Values from experiment

Cu (770 K) | experimental | thermal conductivity 341 W/(m K)
ZnS (F-43m, zincblende, natural mineral, 273 K) | experimental | thermal conductivity 26 W/(m K)
Zr (293 K) | experimental | thermal conductivity 21 W/(m K)
Co (solid) | experimental | thermal conductivity 96 W/(m K)
Fe (RRR 300, smoothed fit to measured data, 600 K) | experimental | thermal conductivity 54 W/(m K)
CdS (hexagonal, 500 K) | experimental | thermal conductivity 13 W/(m K)
SiO2 (amorphous, silica fiber) | experimental | thermal conductivity 1.4 W/(m K)
Cu (electrolytic tough pitch, cold worked, 298 K) | experimental | thermal conductivity 388 W/(m K)